Values from experiment

By experiment, one obtains for Mn1.62Fe1.38Al2Si3O12 (garnet, 298 K) an elastic constant C11 of 308.5 GPa.
By experiment, one obtains for Ge (high purity, 293 K) an elastic constant C11 of 128.53 GPa.
Measurements on LiH (Fm-3m, NaCl type, 7Li isotope, 298 K) yield an elastic constant C11 of 67.5 GPa.
By experiment, one obtains for In (bct, 300 K) an elastic constant C11 of 45.35 GPa.
By experiment, one obtains for MgAl2O4 (Fd-3m, spinel, adiabatic, natural crystal before heat treatment, 298 K) an elastic constant C11 of 292.5 GPa.
By experiment, one obtains for NaCl (halite, 300 K) an elastic constant C11 of 48.57 GPa.
By experiment, one obtains for Mo (cubic, 298 K) an elastic constant C11 of 460 GPa.
By experiment, one obtains for KBr (Fm-3m, rock-salt) an elastic constant C11 of 34.9 GPa.
By experiment, one obtains for Bi (trigonal, 298 K) an elastic constant C11 of 62.3 GPa.
By experiment, one obtains for V3Ge (Pm-3n, A15, 77 K) an elastic constant C11 of 286.6 GPa.
Measurements on SiC (α) yield an elastic constant C11 of 502 GPa.
By experiment, one obtains for CuZn (Pm-3m, B2) an elastic constant C11 of 119 GPa.